Laboratory data

[experimental] Fe: Young's modulus = 207 GPa
[experimental] Ta (film, thin coating, possible substrate influence): Young's modulus = 127 GPa
[experimental] Rh (99% purity, 293 K): Young's modulus = 386 GPa
[experimental] SiC (ceramic, α (4H reflection used), hot isostatically pressed, ground crosswise): Young's modulus = 424 GPa
[experimental] Nb (bcc): Young's modulus = 108 GPa
[experimental] Fe (alpha (bcc), 99.9+% purity): Young's modulus = 197 GPa
[experimental] Bi (rhomboedrisch): Young's modulus = 33 GPa
[experimental] ZrO2 (ceramic, stabilised): Young's modulus = 242 GPa
[experimental] Y (P63/mmc, hcp): Young's modulus = 65 GPa
[experimental] W (Im-3m, bcc, 1273 K): Young's modulus = 345 GPa
[experimental] Al2O3 (fiber, 298 K): Young's modulus = 470 GPa
[experimental] C (monolayer, graphene, suspended exfoliated single layer, in the basal plane): Young's modulus = 1000 GPa